Measured properties

[measured] SiC (P63mc, 6H): Knoop hardness = 19 GPa
[measured] SiC (abrasive): Knoop hardness = 27 GPa
[measured] MgO (polycrystal, minimum versus grain size, 30 um grains, 0.5 kg load, 298 K): Knoop hardness = 7 GPa
[measured] SiC (ceramic, hot pressed 2000 C with 0.83 wt% Al additive, mostly 6H): Knoop hardness = 20 GPa